## Te (1.8e+16 carriers per cm³, Hall, 77 K)
Experimental results
hole mobility: 3370 cm²/(V s)

## SnS (film, 1.5e+17 carriers per cm³, p-type, source temperature 600 C, Hall, 298 K)
Experimental results
hole mobility: 75.48 cm²/(V s)

## GaSb (F-43m, 1.7e+17 carriers per cm³, zincblende, p-type, undoped, vertical Bridgman)
Experimental results
hole mobility: 610 cm²/(V s)

## Sb2Te3 (film, 7.7e+19 carriers per cm³, p-type, sputtered polycrystalline film annealed at 250 C, some Sb-rich precipitates)
Experimental results
hole mobility: 95 cm²/(V s)

## Si (3e+16 carriers per cm³, p-type, Ga-doped, Hall)
Experimental results
hole mobility: 297 cm²/(V s)

## Si (very pure, drift, 290 K)
Experimental results
hole mobility: 480 cm²/(V s)

## GaSb (2.5e+17 carriers per cm³, undoped p-type, 80 K)
Experimental results
hole mobility: 1520 cm²/(V s)

## PbS (Fm-3m, NaCl type, 298 K)
Experimental results
hole mobility: 390 cm²/(V s)

## Si (Fd-3m, diamond, typical moderately doped material, 300 K)
Experimental results
hole mobility: 500 cm²/(V s)

## GaAs (ZnS type)
Experimental results
hole mobility: 420 cm²/(V s)

## Ge (p-type, majority carrier, 298 K)
Experimental results
hole mobility: 1800 cm²/(V s)

## Si (high-purity, lattice mobility, drift, 300 K)
Experimental results
hole mobility: 480 cm²/(V s)

## SiC (6H, at doping of 1e16 cm-3, 298 K)
Experimental results
hole mobility: 90 cm²/(V s)

## FeSi2 (β, grown by chemical vapour transport, highest value, 67 K)
Experimental results
hole mobility: 1200 cm²/(V s)

## Si (Fd-3m, diamond, purest available material, drift, 300 K)
Experimental results
hole mobility: 505 cm²/(V s)

## CdS (P63mc, wurtzite)
Experimental results
hole mobility: 18 cm²/(V s)

## PbSe (drift, 300 K)
Experimental results
hole mobility: 900 cm²/(V s)

## Ag0.75Sb0.75Ge0.25Te1.75
Experimental results
hole mobility: 230 cm²/(V s)

## ZnTe
Experimental results
hole mobility: 110 cm²/(V s)

## ZnSe (film, p-type, N-doped epilayer, hole density 4.0e16 cm-3 at 293 K, Hall, 77 K)
Experimental results
hole mobility: 596.4 cm²/(V s)

## SiC (F-43m, 3C, maximum, 300 K)
Experimental results
hole mobility: 40 cm²/(V s)

## Si (doped with 1e16 P per cm3, minority carriers, 300 K)
Experimental results
hole mobility: 400 cm²/(V s)

## Sb2Te3 (8.9e+19 carriers per cm³, p-type, in the basal plane, Hall, 300 K)
Experimental results
hole mobility: 330 cm²/(V s)

## C (Fd-3m, diamond, natural diamond, highest value, 298 K)
Experimental results
hole mobility: 2000 cm²/(V s)